Reported measurements

## CsCrCl3 (γ, monoclinic, 60 K)
Experimental results
unit cell: a = 12.523 Å, b = 7.152 Å, c = 12.345 Å

## Pb5Bi6Se14 (monoclinic)
Experimental results
unit cell: a = 15.999 Å

## Cr2Ge2Te6 (trigonal, 270 K)
Experimental results
unit cell: a = 6.809 Å, c = 20.444 Å

## ZnIn2S4 (polytype VIb)
Experimental results
unit cell: a = 3.85 Å, c = 74.04 Å

## KTiOAsO4
Experimental results
unit cell: c = 10.746 Å

## TiCu3 (β, D0_a)
Experimental results
unit cell: a = 5.169 Å, b = 4.342 Å, c = 4.531 Å

## Li (Im-3m, bcc, 78 K)
Experimental results
unit cell: a = 3.491 Å

## Tl (Im-3m, A2, phase stable above 230 C)
Experimental results
unit cell: a = 3.87 Å